Laboratory data

Task: give the experimental result for Bi0.5Sb1.5Te3 (polycrystal, p-type nanostructured bulk, total, 473 K).
Answer: thermal conductivity 1.1 W/(m K)

Q: What thermal conductivity has been measured for Al2O3 (R-3c, sapphire, along c, 366.5 K)?
A: 27.7 W/(m K).

Q: What thermal conductivity has been measured for Pt (973 K)?
A: 78 W/(m K).

Q: What thermal conductivity has been measured for Al2O3 (R-3c, corundum, 300 K)?
A: 46 W/(m K).

Q: What thermal conductivity has been measured for Al2O3 (ceramic, 99% alumina ceramic, 298 K)?
A: 25.2 W/(m K).

Task: give the experimental result for BaY2F8 (along b).
Answer: thermal conductivity 3.5 W/(m K)

Task: give the experimental result for Bi2Te3 (lattice part, along c).
Answer: thermal conductivity 1.01 W/(m K)

Q: What thermal conductivity has been measured for Hf (alpha, hcp, 323 K)?
A: 22.3 W/(m K).

Task: give the experimental result for Al2O3 (sapphire, approximate value, 373 K).
Answer: thermal conductivity 25 W/(m K)

Task: give the experimental result for ZrSiO4 (I41/amd, ceramic, zircon, 1073 K).
Answer: thermal conductivity 4.2 W/(m K)

Q: What thermal conductivity has been measured for BeO (ceramic, rough typical value)?
A: 300 W/(m K).

Task: give the experimental result for Cu2SiS3 (polycrystal, low-temperature allotrope, 298 K).
Answer: thermal conductivity 1.2 W/(m K)

Q: What thermal conductivity has been measured for BN (ceramic, hot-pressed, parallel to pressing direction, 573 K)?
A: 15.1 W/(m K).

Task: give the experimental result for Ag (83 K).
Answer: thermal conductivity 427 W/(m K)

Q: What thermal conductivity has been measured for Si0.8H0.2 (amorphous, film, hydrogenated, sputtered, 0.2-1.5 um thick, 300 K)?
A: 1.3 W/(m K).

Task: give the experimental result for SiO2 (amorphous, fused silica, 300 K).
Answer: thermal conductivity 1.37 W/(m K)

Q: What thermal conductivity has been measured for U (Cmcm, α, 900 K)?
A: 41.3 W/(m K).

Task: give the experimental result for Ca1.8Sr0.2FeMoO6 (perovskite, 1250 K).
Answer: thermal conductivity 2.8 W/(m K)

Q: What thermal conductivity has been measured for Al2O3 (ceramic, 99.8% purity, 3.92 g/cm3, grain size 6 um)?
A: 30 W/(m K).

Q: What thermal conductivity has been measured for U0.8Pu0.2O2 (2272 K)?
A: 1.8 W/(m K).

Q: What thermal conductivity has been measured for MgF2 (ceramic, hot pressed, 300 K)?
A: 14.7 W/(m K).

Task: give the experimental result for Zn (hcp, 293 K).
Answer: thermal conductivity 112 W/(m K)

Task: give the experimental result for Sn (from fitted correlation, 298 K).
Answer: thermal conductivity 66.799 W/(m K)

Q: What thermal conductivity has been measured for I (293 K)?
A: 0.44 W/(m K).

Q: What thermal conductivity has been measured for Pd0.6Ag0.4 (273 K)?
A: 31 W/(m K).

Q: What thermal conductivity has been measured for Cu (273 K)?
A: 387.6 W/(m K).

Task: give the experimental result for Ag (commercially pure metal, 293 K).
Answer: thermal conductivity 419 W/(m K)

Task: give the experimental result for Al2O3 (ceramic, 99.5% Al2O3, 1073 K).
Answer: thermal conductivity 6.3 W/(m K)

Q: What thermal conductivity has been measured for ThO2 (Fm-3m, fluorite, 873 K)?
A: 4.4 W/(m K).

Task: give the experimental result for ZrC (ceramic, hot-pressed or sintered, 298 K).
Answer: thermal conductivity 20.6 W/(m K)

Task: give the experimental result for Ti (highest-purity specimen, 600 K).
Answer: thermal conductivity 19 W/(m K)

Q: What thermal conductivity has been measured for Sn (in the basal plane, 400 K)?
A: 69 W/(m K).